Reported measurements

[experimental] UO2(NO3)2(H2O)6 (at 589 nm): refractive index = 1.4967
[experimental] Co (at 632.8 nm): refractive index = 1.96
[experimental] MnSiO3 (at 589 nm, rhodonite, least principal value): refractive index = 1.725
[experimental] Gd3Sc2Ga3O12 (Nd,Cr-codoped): refractive index = 1.942
[experimental] Sb2S3 (at 633 nm, crystalline state): refractive index = 3.989
[experimental] CdSe (at 488 nm, along c): refractive index = 2.705
[experimental] MnWO4 (at 460 nm, greatest principal value): refractive index = 2.43
[experimental] Na2S2O3(H2O)5 (at 589 nm, greatest principal value, 298 K): refractive index = 1.536
[experimental] Ca3Al2Si3O12 (at 589 nm, grossularite): refractive index = 1.735
[experimental] AgI (at 589 nm, cubic): refractive index = 2.216
[experimental] Na2SiO3 (at 589 nm, orthorhombic, least principal value): refractive index = 1.49
[experimental] Ba2SiO4 (at 589 nm, least principal value): refractive index = 1.81
[experimental] Mn5(OH)4(AsO4)2 (P212121, at 589 nm, arsenoclasite, middle principal value): refractive index = 1.81
[experimental] Ge (film, sputtered film, middle of transparent range): refractive index = 4.08
[experimental] (UO3)3(H2O)5 (at 589 nm, greatest principal value): refractive index = 1.83
[experimental] PbNb4O11 (at 1064.2 nm, middle principal value): refractive index = 2.301
[experimental] Li2SiO3 (at 589 nm, along c): refractive index = 1.611
[experimental] BiAsO4 (at 589 nm, rooseveltite, monazite type, greatest principal value): refractive index = 2.18
[experimental] KHSO4 (at 589 nm, mercallite, orthorhombic): refractive index = 1.48
[experimental] ZnBr2 (at 589 nm, greatest principal value): refractive index = 1.842
[experimental] AgGaS2 (at 500 nm, in the basal plane): refractive index = 2.686
[experimental] K2SO4 (at 589 nm, arcanite): refractive index = 1.4947
[experimental] InP (at 918 nm, at the band-gap wavelength, 300 K): refractive index = 3.45
[experimental] KH2PO4 (at 632.816 nm, relative to air, along c, 298 K): refractive index = 1.4668
[experimental] KH2PO4 (I-42d, at 404.7 nm, tetragonal, along c): refractive index = 1.4793
[experimental] BaTiO3 (at 457.9 nm, tetragonal, melt-grown, along c, 298 K): refractive index = 2.4825
[experimental] Y2O3 (at 589 nm): refractive index = 1.92
[experimental] ZnSiAs2 (long-wavelength electronic limit, along c): refractive index = 3.1953
[experimental] LiI (at 589.3 nm): refractive index = 1.96
[experimental] InAs (at 3000 nm): refractive index = 3.45
[experimental] NaAl(SO4)2(H2O)6 (at 589 nm, tamarugite, Tierra Amarilla sample, least principal value): refractive index = 1.49
[experimental] Ca3V8O22(H2O)15 (I41/amd, at 589 nm, sherwoodite, in the basal plane): refractive index = 1.765